InAs (F-43m, zincblende, 0 K) | measured | band gap 0.4 eV
Si (intrinsic, 300 K) | measured | band gap 1.06 eV
YB66 (thermal gap from thermoelectric power, thermoelectric power vs temperature) | measured | band gap 0.88 eV
ZnS (P63mc, wurtzite, bulk value) | measured | band gap 3.9 eV
CdTe (approximate) | measured | band gap 1.55 eV
LiBiO3 | measured | band gap 1.63 eV
Cu1.95Zn1.1Sn0.96Se4 (powder, kesterite, from onset of free-carrier photogeneration, transient surface photovoltage, 193 K) | measured | band gap 1.0 eV
SiO2 (amorphous, film, thermal oxide, approximate) | measured | band gap 9.0 eV
HgO | measured | band gap 2.2 eV
InAs (F-43m, zinc blende, 77 K) | measured | band gap 0.41 eV
AlAs (cubic (Td), indirect) | measured | band gap 2.3 eV
TlAsS2 (lorandite) | measured | band gap 1.8 eV